Reported measurements

As measured, PbCl2 (273 K) is found to have a density of 5.899 g/cm³.